{"formula": "Cd0.55Mn0.45Te (zincblende)", "source": "measured", "Knoop hardness [kgf/mm²]": 76}
{"formula": "ThO2 (Fm-3m, fluorite, 100 g load)", "source": "measured", "Knoop hardness [kgf/mm²]": 945}
{"formula": "TlBr (cubic, 298 K)", "source": "measured", "Knoop hardness [kgf/mm²]": 12}
{"formula": "B4C (ceramic, 2 kg load)", "source": "measured", "Knoop hardness [kgf/mm²]": 2070}
{"formula": "USi2 (100 g load)", "source": "measured", "Knoop hardness [kgf/mm²]": 700}
{"formula": "Al2O3 (corundum, approximate value)", "source": "measured", "Knoop hardness [kgf/mm²]": 2100}
{"formula": "LiF (Fm-3m, (001) face, rocksalt, along [100])", "source": "measured", "Knoop hardness [kgf/mm²]": 87}
{"formula": "ThB6 (100 g load)", "source": "measured", "Knoop hardness [kgf/mm²]": 1760}
{"formula": "TaSi2 (120 g load)", "source": "measured", "Knoop hardness [kgf/mm²]": 1200}
{"formula": "SiC (100 g load)", "source": "measured", "Knoop hardness [kgf/mm²]": 3200}
{"formula": "Cr2N (hexagonal)", "source": "measured", "Knoop hardness [kgf/mm²]": 1600}
{"formula": "Al2O3 (ceramic)", "source": "measured", "Knoop hardness [kgf/mm²]": 2260}
{"formula": "ZnS", "source": "measured", "Knoop hardness [kgf/mm²]": 230}
{"formula": "SiO2 (quartz, in the basal plane)", "source": "measured", "Knoop hardness [kgf/mm²]": 790}
{"formula": "SiC (hexagonal)", "source": "measured", "Knoop hardness [kgf/mm²]": 3300}
{"formula": "Al2SiO4F2 (topaz, approximate value)", "source": "measured", "Knoop hardness [kgf/mm²]": 1350}
{"formula": "MoS2 ((001) face, hexagonal, natural molybdenite)", "source": "measured", "Knoop hardness [kgf/mm²]": 32}
{"formula": "Ge40S60 (amorphous)", "source": "measured", "Knoop hardness [kgf/mm²]": 179}
{"formula": "SiC (F-43m, (100) face, β, 100 g load)", "source": "measured", "Knoop hardness [kgf/mm²]": 2600}
{"formula": "BaB6 (cubic)", "source": "measured", "Knoop hardness [kgf/mm²]": 3000}
{"formula": "Ca10(PO4)6(OH)2 (ceramic, hydroxyapatite, sintered between 1000 and 1200 C)", "source": "measured", "Knoop hardness [kgf/mm²]": 480}
{"formula": "Al2O3 (R-3c, corundum, load 0.1 kgf)", "source": "measured", "Knoop hardness [kgf/mm²]": 2080}
{"formula": "ThO2", "source": "measured", "Knoop hardness [kgf/mm²]": 600}
{"formula": "ZnSe (50 g load)", "source": "measured", "Knoop hardness [kgf/mm²]": 130}